- Li3AlF6 (α, 298 K): unit cell (lab-measured) a = 9.51 Å, b = 8.229 Å, c = 4.876 Å
- Cu4Bi4Se9 (Pnma setting): unit cell (lab-measured) a = 32.69 Å, b = 4.12 Å, c = 12.2 Å